Measured properties

Q: What thermal conductivity has been measured for Nd2Zr2O7 (1073 K)?
A: 1.2 W/(m K).

Task: give the experimental result for Pd (173 K).
Answer: thermal conductivity 73 W/(m K)

Task: give the experimental result for Cu0.686Zn0.314 (194 K).
Answer: thermal conductivity 92 W/(m K)

Q: What thermal conductivity has been measured for La2Zr2O7?
A: 1.5 W/(m K).

Q: What thermal conductivity has been measured for Al2O3 (R-3c, ceramic, α (corundum), 99.5% alumina, 3.87 g/cm3, 293 K)?
A: 36 W/(m K).

Task: give the experimental result for Si (polycrystal, polysilicon).
Answer: thermal conductivity 28 W/(m K)

Task: give the experimental result for As (polycrystal, 298 K).
Answer: thermal conductivity 27 W/(m K)

Task: give the experimental result for ZnSe (CVD, Raytheon Raytran, 300 K).
Answer: thermal conductivity 18 W/(m K)

Q: What thermal conductivity has been measured for Se (highest-purity specimen, along c, 400 K)?
A: 3 W/(m K).

Q: What thermal conductivity has been measured for SiC (ceramic, sintered, 298 K)?
A: 190 W/(m K).

Task: give the experimental result for Nb (400 K).
Answer: thermal conductivity 55 W/(m K)

Task: give the experimental result for MgO (ceramic, 99.5% purity, density 3508 kg/m3, 300 K).
Answer: thermal conductivity 48 W/(m K)

Task: give the experimental result for Li.
Answer: thermal conductivity 76 W/(m K)

Task: give the experimental result for U (600 K).
Answer: thermal conductivity 34 W/(m K)

Task: give the experimental result for Pb10(VO4)6I2 (ceramic, apatite, hot-pressed, 82% dense, 298 K).
Answer: thermal conductivity 0.65 W/(m K)

Task: give the experimental result for K (solid at the melting point, 337 K).
Answer: thermal conductivity 98 W/(m K)

Q: What thermal conductivity has been measured for Sm2O3?
A: 2.1 W/(m K).

Q: What thermal conductivity has been measured for Al2O3 (ceramic, 99.8% Al2O3, 0.2% MgO, 96% dense, 473 K)?
A: 13 W/(m K).

Task: give the experimental result for W (2200 K).
Answer: thermal conductivity 102 W/(m K)

Task: give the experimental result for Ni0.78Cr0.22 (approximate, composition from weight percent, 373 K).
Answer: thermal conductivity 14 W/(m K)

Q: What thermal conductivity has been measured for SrHfO3 (ceramic, orthorhombic perovskite, 91% dense, 298 K)?
A: 4.5 W/(m K).

Q: What thermal conductivity has been measured for BaSnB2O6 (ceramic, low-temperature cofired ceramic)?
A: 5.4 W/(m K).

Task: give the experimental result for Nb (1473 K).
Answer: thermal conductivity 75 W/(m K)

Q: What thermal conductivity has been measured for Si?
A: 154 W/(m K).